## PbCl2 (298 K)
Experimental results
standard entropy: 33.9 cal/(mol K)

## BaSeO4 (298 K)
Experimental results
standard entropy: 42 cal/(mol K)

## Mo2S3 (298 K)
Experimental results
standard entropy: 28 cal/(mol K)

## AgNO3 (II, 298 K)
Experimental results
standard entropy: 33.68 cal/(mol K)

## ThN (298 K)
Experimental results
standard entropy: 13.7 cal/(mol K)

## PbSO4 (BaSO4 type, 298 K)
Experimental results
standard entropy: 35.5 cal/(mol K)

## Ho (P63/mmc, hcp)
Experimental results
standard entropy: 17.77 cal/(mol K)

## Te (hexagonal)
Experimental results
standard entropy: 11.88 cal/(mol K)

## CoSi (298 K)
Experimental results
standard entropy: 10.3 cal/(mol K)

## MnO (298 K)
Experimental results
standard entropy: 14.27 cal/(mol K)

## NbCl5 (monoclinic, 298 K)
Experimental results
standard entropy: 54 cal/(mol K)

## Tb (α, 298 K)
Experimental results
standard entropy: 17.52 cal/(mol K)

## LiAlSi2O6 (β spodumene, 298 K)
Experimental results
standard entropy: 36.9 cal/(mol K)

## NaCl (298 K)
Experimental results
standard entropy: 17.33 cal/(mol K)

## MgB2 (298 K)
Experimental results
standard entropy: 8.6 cal/(mol K)

## Yb2O3 (includes estimated low-temperature extrapolation, 298.15 K)
Experimental results
standard entropy: 31.8 cal/(mol K)